{"formula": "CaO (298 K)", "source": "experimental", "heat capacity [J/(mol K)]": 43}
{"formula": "Rb (Im-3m, bcc, 273 K)", "source": "experimental", "heat capacity [J/(mol K)]": 29}
{"formula": "CsOH (298 K)", "source": "experimental", "heat capacity [J/(mol K)]": 68}
{"formula": "Y (298 K)", "source": "experimental", "heat capacity [J/(mol K)]": 27}